Q: What density has been measured for Tm3Al5O12 (garnet)?
A: 6.48 g/cm³.